formula	core-level binding energy (measured) [eV]
Cs2OsCl6 (4f7/2, for Os)	54.8
NaI (3p3/2, for I)	875.5
MoS2 (P63/mmc, film, 2H, S 2s, for S)	227
Cu2ZnSnS4 (3d3/2, for Sn)	495.4
HfSi4O10 (amorphous, Si 2p, pyrolysed precursor, 2% residual carbon, for Si)	104.2
La2O3 (O 1s, average of database entries, for O)	530
TlFe2Se2 (4f7/2, for Tl, 100 K)	118.2
C (amorphous, film, ta-C, 1s, peak centre, undoped, for C)	285.1
TiO2 (O 1s, for O)	529.9
LiNi0.4Mn0.4Co0.2O2 (R-3m, powder, alpha-NaFeO2 type, 2p1/2, referenced to C 1s at 284.8 eV, for Co)	795.1
Ra (6s, for Ra)	44
Cs (M4, for Cs)	740
NiO (Ni 2p main peak, for Ni)	854.6
KNOsO3 (powder, 2p3/2, relative to vacuum, charging-corrected with C 1s = 290.0 eV, for K)	297.7
Ni (3p1/2, for Ni)	67.4
Te (4d3/2, for Te)	41.8
Fe2O3 (1s, C 1s = 285.0 eV reference, for O)	529.7
Tb (4d, spin-orbit pair not separated, for Tb)	150.5
NiO (powder, cubic, O 1s, lowest-energy fitted component, assigned to lattice O2-, for O)	528.7
V (3s, for V)	66.2
KCl (3p, for K)	16
Fe3Al (Fe 2p line, for Fe)	708.1
VO2 (V 2p1/2, for V)	523.5
Al2O3 (film, 2p, thin oxide on Al metal, Fermi-edge referenced, for Al)	75.6
NaF (1s, for F)	687.3
Ru (M3, for Ru)	461
Al2O3 (γ, 2p, for Al)	73.72
Si3N4 (amorphous, 1s, amorphous phase in W-Si-N film with 2.6 at.% Si, for N)	397.6
Au (4p3/2, median of many spectrometers, for Au)	546.4
Dy (4s, exchange-split, for Dy)	414.2
Mn (2p1/2, for Mn)	650
LaCrO3 (3d5/2, C 1s at 284.8 eV, for La)	834.2